compound	melting point (measured) [°C]
V2O5	700
HgBr2 (orthorhombic)	241
PrScO3 (orthorhombically distorted perovskite, approximate value)	2200
Al6Si2O13 (mullite)	1870
Tb (β bcc)	1360
Sb (gray metallic)	630
WCl6 (γ)	275
Na2MnO4(H2O)10	17
Cd4Sb3	460
Ba2NaNb5O15 (congruent)	1440
B2H5Br	-104
Ga2Cl4	176
CaO (lime)	2930
NaHSO4	185
BF3(H2O)2	6
K4MnCl6 (incongruent)	444